Experiments find that KF has a heat of fusion of 6.27 kcal/mol.